| formula | refractive index, lab-measured |
|---|---|
| Cu3(CO3)2(OH)2 (P21/c, at 589 nm, azurite, middle principal value) | 1.8 |